Laboratory data

composition	formation enthalpy (measured) [kJ/mol]
CaSO4(H2O)0.5 (298 K)	-1575.3
Ni0.95Se (synthesis at 1050 K, recalculated to 298.15 K, 298.15 K)	-71.2
Ca3(PO4)2 (α, 298 K)	-4137.6
BaS (298.15 K)	-463.6
Ba(ClO3)2	-760
Na2Se2O7 (298.15 K)	-1322
Hg(CN)2	264
BaBr2(H2O)2 (monoclinic, 298 K)	-1365
KReO4	-1105
SrH2 (Pnma, α, PbCl2 type, 298 K)	-177
CaWO4 (298 K)	-1623
CaCl2	-795.8